Ca2GeO4 (Pnma, olivine type, T-O(1) bond, shortest in tetrahedron, for Ge-O) by measurement -> bond length 1.7 Å
PbFe0.6W0.3Ti0.1O3 (ceramic, local tetragonal model, 4 longer W-O bonds, for W-O, 297 K) by measurement -> bond length 1.9 Å